Reported measurements

- Cr2O3 (R-3c, corundum): unit cell (measured) a = 4.96 Å, c = 13.59 Å
- MgFe2O4 (cubic): unit cell (measured) a = 8.36 Å
- KNbO3 (orthorhombic perovskite): unit cell (measured) a = 3.971 Å, b = 5.695 Å, c = 5.72 Å
- LaHTe (tetragonal): unit cell (measured) a = 4.5 Å, c = 9.15 Å
- BaBa0.5Ta0.5O2.75 (perovskite, pseudocubic subcell, cube root of volume per formula unit): unit cell (measured) a = 4.345 Å
- SbSBr (orthorhombic, paraelectric, Pnam setting): unit cell (measured) a = 8.212 Å, b = 9.72 Å, c = 3.963 Å
- Nb3Ge (Pm-3n, A15, as-deposited, sample contains impurity phases): unit cell (measured) a = 5.142 Å
- YBa2Cu2.94Fe0.06O6.89 (ceramic, 123, orthorhombic): unit cell (measured) a = 3.848 Å, b = 3.887 Å, c = 11.677 Å
- Pb4(CO3)Cl6(H2O) (barstowite): unit cell (measured) a = 4.218 Å, b = 9.18 Å, c = 16.673 Å
- Pb4Sb6S13 (robinsonite, triclinic): unit cell (measured) b = 17.62 Å
- PtCu3 (fcc): unit cell (measured) a = 3.717 Å
- VO1.17 (I41/a, ordered tetragonal phase): unit cell (measured) a = 26.08 Å, c = 8.3 Å
- MnBr2 (R-3m, powder, CdCl2 type, with about 0.01 mol% LiBr, hexagonal axes): unit cell (measured) a = 3.872 Å, c = 18.85 Å
- NH4POS(NH2)2: unit cell (measured) a = 8.115 Å, b = 6.459 Å, c = 5.483 Å
- NH4ClO4 (orthorhombic, H0_2): unit cell (measured) a = 9.231 Å, b = 5.813 Å, c = 7.453 Å
- ThP2O7 (Pa-3, powder, α, cubic): unit cell (measured) a = 8.721 Å
- KMg2Al2Ti(PO4)4(OH)3(H2O)15 (mantienneite, orthorhombic): unit cell (measured) a = 10.409 Å, b = 20.33 Å, c = 12.312 Å
- LiCrS2 (P-3m1, filled CdI2 type, 293 K): unit cell (measured) a = 3.464 Å, c = 6.037 Å
- VFe (P42/mnm, sigma): unit cell (measured) a = 8.95 Å, c = 4.62 Å
- Mg3N2 (Ia-3): unit cell (measured) a = 9.966 Å
- Dy (orthorhombic, 76 K): unit cell (measured) a = 3.583 Å, c = 5.673 Å
- ThRu4P12 (Im-3, filled skutterudite): unit cell (measured) a = 8.046 Å
- ZnO (P63mc, film, wurtzite, strained, as-deposited ALD film on GaN): unit cell (measured) c = 5.24 Å
- SrS (fcc): unit cell (measured) a = 6.02 Å